Reported measurements

Al6Si2O13 (ceramic, mullite, 11.4% porosity, 1700 K) | lab-measured | thermal conductivity 3.4 W/(m K)
Ba0.92Ca0.08TiO3 (ceramic, 95 wt% BaTiO3, 5 wt% CaTiO3) | lab-measured | thermal conductivity 3.5 W/(m K)
Al2O3 (polycrystal, 1200 K) | lab-measured | thermal conductivity 6.58 W/(m K)
Mo | lab-measured | thermal conductivity 146.44 W/(m K)
(SnS)1.2(TiS2)2 (polycrystal, misfit-layered, lattice part, textured polycrystal, in the basal plane, 670 K) | lab-measured | thermal conductivity 0.9 W/(m K)
Al2O3 (ceramic, 96% pure alumina substrate, 298 K) | lab-measured | thermal conductivity 25.2 W/(m K)
MgTiO3 (ceramic, 1.7% porosity, 750 K) | lab-measured | thermal conductivity 4 W/(m K)
Al2O3 (ceramic, ceramic of density 3.8 g/cm3) | lab-measured | thermal conductivity 20 W/(m K)